Values from experiment

Measurements on Pt (Fm-3m, fcc, annealed, 298 K) yield a Poisson's ratio of 0.397.
By experiment, one obtains for V (quasi-isotropic, 298 K) a Poisson's ratio of 0.3617.
By experiment, one obtains for Te (polycrystal) a Poisson's ratio of 0.33.
Measurements on SiC (ceramic, β, pressureless-sintered dense commercial ceramic) yield a Poisson's ratio of 0.13.
Measurements on As2Se3 (amorphous) yield a Poisson's ratio of 0.3.
Measurements on MnO (isotropic, derived from measured elastic moduli, 400 K) yield a Poisson's ratio of 0.303.
Measurements on Pd0.9286Al0.0345Ru0.0369 (polycrystal, fcc solid solution, annealed) yield a Poisson's ratio of 0.37.
Measurements on Ni (polycrystal, unmagnetised, soft, approximate, 293 K) yield a Poisson's ratio of 0.312.
Measurements on Na2Al2Si3O10(H2O)2 (natrolite, isotropic polycrystalline average) yield a Poisson's ratio of 0.25.
By experiment, one obtains for V5Si3 a Poisson's ratio of 0.271.
By experiment, one obtains for Hf0.44Zr0.44Ti0.12CoSb0.8Sn0.2 (polycrystal, half-Heusler, ball-milled and hot-pressed) a Poisson's ratio of 0.252.
By experiment, one obtains for NaI (polycrystal, cubic, polycrystalline average calculated from single-crystal elastic data, 293 K) a Poisson's ratio of 0.27.
Measurements on SrMoO4 (Hill average from single-crystal elastic constants, 298 K) yield a Poisson's ratio of 0.278.
By experiment, one obtains for Ti (polycrystal, commercially pure 99.5 wt%, annealed, 298 K) a Poisson's ratio of 0.34.
Measurements on Al (typical value, given for Al and its alloys) yield a Poisson's ratio of 0.33.
Measurements on Si3N4 (ceramic, hot-pressed, 1% MgO additive, Norton NC-132, 298 K) yield a Poisson's ratio of 0.27.
Measurements on Ti (polycrystal, 99.4 wt.% purity) yield a Poisson's ratio of 0.36.
Measurements on Pb (polycrystal, sheet) yield a Poisson's ratio of 0.44.
By experiment, one obtains for Si ((100) face, (100) wafer) a Poisson's ratio of 0.28.
Measurements on Si3N4 (P31c, α) yield a Poisson's ratio of 0.26.
Measurements on SiO2 (quartz, -S13/S33, stress along c, along c, 298 K) yield a Poisson's ratio of 0.13.
By experiment, one obtains for Ca3TaGa3Si2O14 (langasite type, stress along a, strain along c, along a, 290 K) a Poisson's ratio of 0.18.
By experiment, one obtains for SiC (ceramic) a Poisson's ratio of 0.12.
Measurements on Eu yield a Poisson's ratio of 0.17.